For FePd3, the band gap is zero. The band gap of BiPdSe is 0 eV, as it is metallic. The band gap of Pd3B is 0 eV, as it is metallic. Pd5Te is metallic, so its band gap is 0 eV.